Na3KAl4Si4O16 (nepheline, 298 K) by measurement -> elastic constant C12 38 GPa
SrO (298 K) by measurement -> elastic constant C12 46 GPa